{"formula": "NH4Cl (Pm-3m, CsCl type (phase II), approximate; disordered NH4 orientations)", "source": "experimental", "zone-centre TO phonon [cm⁻¹]": 173}
{"formula": "InSb (F-43m, zincblende, 298 K)", "source": "experimental", "zone-centre TO phonon [cm⁻¹]": 174}
{"formula": "AlAs (F-43m, zincblende, 298 K)", "source": "experimental", "zone-centre TO phonon [cm⁻¹]": 362}
{"formula": "GaN (cubic, 298 K)", "source": "experimental", "zone-centre TO phonon [cm⁻¹]": 552}